As measured, Si3N4 (β) is found to have a Vickers or Knoop hardness of 17 GPa.
As measured, Nb2O5 (columbite type) is found to have a Vickers or Knoop hardness of 14.71 GPa.
As measured, ThC2 (α) is found to have a Vickers or Knoop hardness of 5.88 GPa.
As measured, ZrSi2 (Cmcm, C49, ZrSi2 type) is found to have a Vickers or Knoop hardness of 10.1 GPa.
As measured, ThO2 (Fm-3m, thorianite, fluorite type) is found to have a Vickers or Knoop hardness of 9.27 GPa.